Experimental results

In the laboratory, SiO2 (cristobalite, 300 K) shows a bulk modulus of 16 GPa. In the laboratory, LiF (isothermal, extrapolated to 0 K) shows a bulk modulus of 70 GPa. According to lab measurements, KH2PO4 (tetragonal, Reuss value from single-crystal elastic constants, 293 K) has a bulk modulus of 26.7 GPa. According to lab measurements, Au (Fm-3m, fcc, 298 K) has a bulk modulus of 171 GPa. According to lab measurements, Ta4AlC3 has a bulk modulus of 260 GPa. According to lab measurements, Fe (approximate value) has a bulk modulus of 160 GPa. In the laboratory, C (graphite) shows a bulk modulus of 34 GPa. According to lab measurements, RbF (Fm-3m, rocksalt, low-temperature limit) has a bulk modulus of 30.1 GPa. According to lab measurements, Mg2SiO4 (wadsleyite, isothermal) has a bulk modulus of 174 GPa. In the laboratory, Pb shows a bulk modulus of 40 GPa. According to lab measurements, FeS2 (Pa-3, pyrite, adiabatic) has a bulk modulus of 147.4 GPa. In the laboratory, Fe40Ni40B20 (amorphous, metallic glass, derived from measured elastic constants, 298 K) shows a bulk modulus of 167 GPa.